## AgCl0.25Br0.75 (cubic)
Experimental results
Knoop hardness: 15 kgf/mm²

## SiC (polycrystal, CVD material, 100 g load, 297 K)
Experimental results
Knoop hardness: 3000 kgf/mm²

## Ag3Sn (Cu3Ti type (oP8))
Experimental results
Knoop hardness: 138 kgf/mm²

## CdTe
Experimental results
Knoop hardness: 49 kgf/mm²

## ZrN (100 g load)
Experimental results
Knoop hardness: 1510 kgf/mm²

## Al2O3 (R-3c, corundum, 100 g load)
Experimental results
Knoop hardness: 2025 kgf/mm²

## SiC (F-43m, (100) face, cubic (β), 100 g load, indenter perpendicular to edge, polished face)
Experimental results
Knoop hardness: 2852 kgf/mm²

## Y3Al5O12 (Ia-3d, garnet, doped with 1 at% Nd)
Experimental results
Knoop hardness: 1215 kgf/mm²

## InI (orthorhombic, 298 K)
Experimental results
Knoop hardness: 27 kgf/mm²

## CaF2
Experimental results
Knoop hardness: 160 kgf/mm²

## SiC (F-43m, (100) face, β, 100 g load)
Experimental results
Knoop hardness: 2600 kgf/mm²

## Cu (film, electrodeposited, fine-grained, cyanide bath with KCNS, periodic reverse current, 200 g load)
Experimental results
Knoop hardness: 193 kgf/mm²

## Al2O3 (dense, 298 K)
Experimental results
Knoop hardness: 2000 kgf/mm²

## Sc (P63/mmc, α, hcp)
Experimental results
Knoop hardness: 50 kgf/mm²

## TlCl0.7Br0.3 (KRS-6, nominal composition; approximate, 500 g load, 298 K)
Experimental results
Knoop hardness: 30 kgf/mm²

## Al2O3 (sapphire)
Experimental results
Knoop hardness: 1750 kgf/mm²

## MoC
Experimental results
Knoop hardness: 1800 kgf/mm²

## ThO2 (ceramic, with 0.5 wt% CaO, density 9.70 g/cm3, 500 g load)
Experimental results
Knoop hardness: 640 kgf/mm²

## Mo2C (ceramic, hot pressed, 95.55% dense, 400-1000 g loads, 298 K)
Experimental results
Knoop hardness: 1320 kgf/mm²

## Al (Fm-3m, (110) face, fcc, along [1-10])
Experimental results
Knoop hardness: 18 kgf/mm²

## GaAs
Experimental results
Knoop hardness: 700 kgf/mm²

## Fe3O4 (cubic)
Experimental results
Knoop hardness: 700 kgf/mm²

## B
Experimental results
Knoop hardness: 2900 kgf/mm²

## Be2C (100 g load)
Experimental results
Knoop hardness: 2400 kgf/mm²

## Al2O3 (white fused abrasive grit, 100 g load)
Experimental results
Knoop hardness: 2122 kgf/mm²

## Al2O3
Experimental results
Knoop hardness: 1500 kgf/mm²

## C (diamond, load 500 g and over)
Experimental results
Knoop hardness: 7000 kgf/mm²

## ZrB2 (P6/mmm, ceramic, HK0.1, >95% dense, 873 K)
Experimental results
Knoop hardness: 900 kgf/mm²

## SiO2 (amorphous, fused silica)
Experimental results
Knoop hardness: 635 kgf/mm²

## MgAl2O4 ((111) face)
Experimental results
Knoop hardness: 1500 kgf/mm²

## SiC (P63mc, 6H)
Experimental results
Knoop hardness: 2460 kgf/mm²

## Al6Si2O13
Experimental results
Knoop hardness: 1750 kgf/mm²